By experiment, one obtains for SiO (amorphous, at 774.9 nm) an extinction coefficient of 0.00151.

Measurements on Al (at 600 nm) yield an extinction coefficient of 6.4.